Laboratory data

LiBr (cubic, 298 K) by measurement -> elastic constant C44 19 GPa
CaSO4(H2O)2 (gypsum, 298 K) by measurement -> elastic constant C44 8.6 GPa
CdSe (constant electric field, 298 K) by measurement -> elastic constant C44 13 GPa
Si (298 K) by measurement -> elastic constant C44 76 GPa
Gd3Sc2Ga3O12 (Ia-3d, garnet) by measurement -> elastic constant C44 77 GPa
Na (210 K) by measurement -> elastic constant C44 4.9 GPa
KCl0.613Br0.387 (298 K) by measurement -> elastic constant C44 5.8 GPa
(NH4)2BeF4 (290 K) by measurement -> elastic constant C44 8.6 GPa
HgSe (cubic) by measurement -> elastic constant C44 22 GPa
RbBr (fcc, adiabatic, 300 K) by measurement -> elastic constant C44 3.8 GPa
EuF2 by measurement -> elastic constant C44 30 GPa
MgAl5.2O8.8 (Fd-3m, spinel, 298 K) by measurement -> elastic constant C44 158 GPa